- Cu3SbSe4 (sphalerite type): unit cell (experimental) a = 5.6 Å
- AgInS2 (ZnO-like (wurtzite type), tempered above 700 C and quenched): unit cell (experimental) a = 4.121 Å, c = 6.674 Å